Laboratory data

Experiments find that CuCl (film, γ, Cu 2p3/2, Ar-sputtered, 1000 ALD cycles, for Cu) has a core-level binding energy of 932.5 eV.

Experiments find that CsPbBr3 (film, cubic perovskite, 3d3/2, for Cs) has a core-level binding energy of 738.5 eV.

Experiments find that Cu2ZnSnS4 (film, 2p3/2, electrodeposited and sulfurized film, for Zn) has a core-level binding energy of 1022.3 eV.

Experiment gives Ta2O5 (O 1s, surface covered by octadecyl phosphate monolayer, aliphatic C 1s at 285.0 eV, for O) a core-level binding energy of 530.7 eV.

Experiments find that Co3O4 (2p3/2, for Co) has a core-level binding energy of 779.5 eV.

Experiment gives Ca (2p3/2, for Ca) a core-level binding energy of 346.61 eV.

Experiments find that Na2SnO3 (Sn 3d5/2, for Sn) has a core-level binding energy of 486.7 eV.

Experiment gives TiO2 (I41/amd, film, anatase, 2p1/2, for Ti) a core-level binding energy of 464.6 eV.

Experiments find that Cu2O (2p, for Cu) has a core-level binding energy of 932.4 eV.

Experiment gives MnP (Pnma, MnP type, 2p3/2, for P) a core-level binding energy of 129.4 eV.

Experiment gives WSe2 (film, 2H, 4f7/2, for W) a core-level binding energy of 32.24 eV.

Experiments find that BiOCl (P4/nmm, powder, tetragonal, 4f5/2, for Bi) has a core-level binding energy of 164.9 eV.